Measured properties

composition	superconducting temperature (measured) [K]
Nb60Rh40 (amorphous, metallic glass)	4.8
La	5.2
Ti0.63Nb0.37 (cold-worked >97% monofilament)	9.25
Tl2Ba2Ca2Cu3O10 (Tl-2223, self-flux grown, nominal oxygen content)	114
H0.33Nb0.67 (body-centred cubic)	7.28
Cr0.875Ir0.125 (Pm-3n, A15)	0.77
GdBa2Cu3O7 (film, zero resistance, c-axis film on YSZ-buffered sapphire)	92.5
Tl2Ba2CaCu2O8 (ceramic, Tl-2212, laminated tape-cast sintered bar)	108
TlBa2CuO5 (Tl-1201, approximate, typical value)	10
Mo3Ge (amorphous)	7.2
Yb2.75C60 (noncubic)	6
Rb2KC60 (fcc)	25
HoNi2B2C (body-centred tetragonal)	8.5
HoMo6S8	1.82
LiTi2O4	14
AgIn2	2.4